SiO2 (amorphous, fused silica, visible spectrum) was studied experimentally, and its refractive index equals 1.46.
As measured, AlPO4(H2O)2 (at 589 nm, variscite, another sample, water content may differ, greatest principal value) is found to have a refractive index of 1.57.
LiAlSi2O6 (at 589 nm, uniaxial form, in the basal plane) was studied experimentally, and its refractive index equals 1.519.
NaCl (at 546.1 nm, rock salt, 293 K) was studied experimentally, and its refractive index equals 1.5474.
As measured, FeCO3 (R-3c, at 671 nm, siderite, natural crystal, about 1% MnO, along c) is found to have a refractive index of 1.6295.
As measured, NaCl (film, at 55000 nm) is found to have a refractive index of 0.54.
As measured, GaAs (F-43m, zincblende, at photon energy near the band gap, 300 K) is found to have a refractive index of 3.655.
PbSO4 (Pnma, at 589 nm, anglesite, mean of the principal indices) was studied experimentally, and its refractive index equals 1.884.